## BeO
Measured results
elastic constant C12: 126.5 GPa

## KH2PO4 (293 K)
Measured results
elastic constant C12: -6 GPa